Values from experiment

compound & method & diffusion prefactor D0 [cm²/s] \\
\hline
Ni (Fm-3m, fcc, for Si, 1373 to 1573 K) & experiment & 1.5 \\
MgO (paired with activation energy 260 kJ/mol, for O) & experiment & 2.5e-06 \\